Reported measurements

- InAs (low field, 298 K): hole mobility (measured) 0.05 m²/(V s)